By experiment, one obtains for C (Fd-3m, diamond) a hole mass of 1.21 m_e.